Reported measurements

Measurements on Fe (from low-temperature heat capacity, calorimetric) yield a Debye temperature of 457 K.